The bandgap is 5.4 eV for thulium sesquioxide (Tm2O3) and 0 eV for thulium.